## (CuCl)LaTa2O7 (collinear, propagation vector (1/2 0 1/2))
Experimental results
magnetic order: antiferromagnetic

## CeRhIn5 (ambient pressure)
Experimental results
magnetic order: antiferromagnetic

## Fe2O3 (α, weak parasitic ferromagnetism from spin canting)
Experimental results
magnetic order: antiferromagnetic

## CeSb (zero-field low-temperature phase, (++--) stacking of (001) planes)
Experimental results
magnetic order: antiferromagnetic

## PrFe3(BO3)4 (huntite type)
Experimental results
magnetic order: antiferromagnetic

## Eu3Ga8 (metamagnetic in applied field)
Experimental results
magnetic order: antiferromagnetic

## MnNiSi0.3Ge0.7 (powder, orthorhombic Co2P type)
Experimental results
magnetic order: ferromagnetic

## LuMnO3 (P63cm, hexagonal, noncollinear)
Experimental results
magnetic order: antiferromagnetic

## UAs (Fm-3m, NaCl type, type AFM-IA)
Experimental results
magnetic order: antiferromagnetic

## DyS (type II, zero field, deduced from magnetization)
Experimental results
magnetic order: antiferromagnetic

## CeNi0.8Pt0.2 (Cmcm, CrB type)
Experimental results
magnetic order: ferromagnetic

## GdIr2 (Laves phase)
Experimental results
magnetic order: ferromagnetic